Values from experiment

When Fe2NiGa is measured, the magnetic order is ferromagnetic.
When SmPt2Si2 (zero field, below 5.1 K, Sm moments partially disordered) is measured, the magnetic order is antiferromagnetic.
When LaCrO3 (perovskite, G-type) is measured, the magnetic order is antiferromagnetic.
Researchers measured CaFeO3 (charge disproportionated low-pressure phase) and found that its magnetic order is antiferromagnetic.
Researchers measured Eu3SiO5 and found that its magnetic order is ferromagnetic.
When FeWS3 is measured, the magnetic order is ferromagnetic.
Researchers measured MnCl2(H2O)4 (P21/c, monoclinic) and found that its magnetic order is antiferromagnetic.
Researchers measured MnO2 (P42/mnm, rutile, spiral spin configuration) and found that its magnetic order is antiferromagnetic.